UBe13 | lab-measured | superconducting temperature 0.75 K
Bi (amorphous, film) | lab-measured | superconducting temperature 6 K
Na0.35CoO2(H2O)1.3 | lab-measured | superconducting temperature 4.7 K
Ca(Fe0.937Co0.063)2As2 | lab-measured | superconducting temperature 14.1 K
Bi (film, condensed thin film) | lab-measured | superconducting temperature 6.11 K
In (transition midpoint, zero field, EPT-76 scale) | lab-measured | superconducting temperature 3.4145 K
Nb (plastically deformed, 75% thickness reduction, broad skewed transition) | lab-measured | superconducting temperature 9.285 K
Nd1.85Ce0.15CuO3.93 (tetragonal, electron-doped) | lab-measured | superconducting temperature 24 K